Reported measurements

Task: give the experimental result for Co2MnSn (Fm-3m, L21, 298 K).
Answer: unit cell a = 6 Å